Laboratory data

Measurements on Si3N4 (ceramic, hot-pressed with 8 mol% Y2O3, 1 mol% ZrO2, 1 mol% Al2O3) yield a Vickers hardness of 15.6 GPa.

Measurements on V4AlC3 (polycrystal, 99% dense, spark plasma sintered, VC and Al2O3 side-products) yield a Vickers hardness of 6.74 GPa.

Measurements on WC (ceramic, 98.6% dense, 0.1 um initial grain size, 298 K) yield a Vickers hardness of 25.7 GPa.

Measurements on NbN (ε, hexagonal) yield a Vickers hardness of 14 GPa.

Measurements on C (amorphous, film, i-C (diamond-like), hydrogen-free, 500 eV C+ ion beam deposited, 200 g load, elastic recovery may inflate value) yield a Vickers hardness of 120 GPa.

By experiment, one obtains for V0.9734Ti0.0266 (2.5 wt.% Ti, contains interstitial impurities, 298 K) a Vickers hardness of 1.873 GPa.

By experiment, one obtains for Co a Vickers hardness of 1.2 GPa.

By experiment, one obtains for Ta (polycrystal, as-sintered bar, before cold rolling) a Vickers hardness of 0.95 GPa.

Measurements on Co4Sb12 (polycrystal, hot-pressed) yield a Vickers hardness of 3.35 GPa.

Measurements on Mo2Ti2AlC3 (polycrystal, hot-pressed, 99% dense) yield a Vickers hardness of 4.81 GPa.

Measurements on Y3Al5O12 (Ia-3d, garnet, Nd-doped laser crystal) yield a Vickers hardness of 12.6 GPa.

Measurements on Al2O3 (ceramic, corundum, approximate, HV10 (10 kgf load), sub-micron grains) yield a Vickers hardness of 21 GPa.

By experiment, one obtains for Y2O3 (298 K) a Vickers hardness of 7 GPa.

By experiment, one obtains for MgO (cubic) a Vickers hardness of 7.45 GPa.

By experiment, one obtains for Al3Ti (Meyer hardness, 1.08 HV) a Vickers hardness of 5.335 GPa.

Measurements on Ti2AlC (polycrystal, 211 MAX phase, 10 N load, 25 um grains) yield a Vickers hardness of 4.5 GPa.

By experiment, one obtains for Al3Fe (630 K) a Vickers hardness of 5.7 GPa.

Measurements on Si (Fd-3m, diamond, 900 K) yield a Vickers hardness of 3 GPa.

Measurements on SiO2 (amorphous, fused silica) yield a Vickers hardness of 6 GPa.

By experiment, one obtains for TiB2 (P6/mmm, C32, 50 g load) a Vickers hardness of 33.3 GPa.

Measurements on TiB2 (ceramic, hot-pressed at 1650 C, 94.4% dense, 298 K) yield a Vickers hardness of 21.2 GPa.

Measurements on Mg3Si4O10(OH)2 (talc) yield a Vickers hardness of 0.02 GPa.

By experiment, one obtains for GaP (F-43m, zincblende) a Vickers hardness of 7.2 GPa.

By experiment, one obtains for TiB2 (film, approximate value, near-stoichiometric 4 um film on Mo, load 0.1 N) a Vickers hardness of 68 GPa.

Measurements on Si ((110) face, load 50 gf, 298 K) yield a Vickers hardness of 11.3 GPa.

Measurements on Al2O3 (ceramic, spark plasma sintered, fine-grained, 298 K) yield a Vickers hardness of 20 GPa.

By experiment, one obtains for Ti0.2091Zr0.2038Nb0.1999N0.3872 (film, fcc, vacuum-arc nanocrystalline coating, 0.05 kgf load) a Vickers hardness of 37.21 GPa.

By experiment, one obtains for Ce0.12Zr0.88O2 (P42/nmc, ceramic, tetragonal, sintered at 1150 C for 5 h, full density) a Vickers hardness of 10.5 GPa.

Measurements on BN (F-43m, polycrystal, cubic, nanostructured, very fine grain size, made from h-BN) yield a Vickers hardness of 85 GPa.

Measurements on Mg65Cu7.5Ni7.5Zn5Ag5Y10 (amorphous) yield a Vickers hardness of 2.6 GPa.

Measurements on KBr (Fm-3m, NaCl structure, 298 K) yield a Vickers hardness of 0.098 GPa.

Measurements on Si3N4 (β) yield a Vickers hardness of 16 GPa.